Ge (average density-of-states mass, per valley) | lab-measured | electron mass 0.22 m_e